Experimental results

## ZnO (P63mc, wurtzite)
Measured results
elastic constant C66: 44 GPa

## Sn
Measured results
elastic constant C66: 23 GPa

## K0.47Na0.53NbO3 (constant field, poled along pseudocubic [001])
Measured results
elastic constant C66: 72 GPa

## Al6Si2O13 (mullite)
Measured results
elastic constant C66: 80 GPa

## Ti (P63/mmc, hcp)
Measured results
elastic constant C66: 35 GPa

## KH2PO4
Measured results
elastic constant C66: 6.2 GPa

## KH2PO4 (constant field E = 0, ferroelectric phase, about 2 K below Tc, 120 K)
Measured results
elastic constant C66: 6 GPa

## NaMgF3 (orthorhombic perovskite, 298 K)
Measured results
elastic constant C66: 50 GPa

## PbMoO4 (I41/a, wulfenite, 298 K)
Measured results
elastic constant C66: 35 GPa

## La1.86Sr0.14CuO4 (297 K)
Measured results
elastic constant C66: 58 GPa

## SiO2 (β-quartz, 873 K)
Measured results
elastic constant C66: 50 GPa

## CaSO4 (orthorhombic, 298 K)
Measured results
elastic constant C66: 9.3 GPa

## SnO2 (P42/mnm, cassiterite (rutile structure), 298 K)
Measured results
elastic constant C66: 207 GPa

## BaSO4 (barite, 298 K)
Measured results
elastic constant C66: 27 GPa

## RbH2PO4 (tetragonal, 298 K)
Measured results
elastic constant C66: 3.5 GPa

## YNi2B2C (77 K)
Measured results
elastic constant C66: 140 GPa

## LiNbO3
Measured results
elastic constant C66: 75 GPa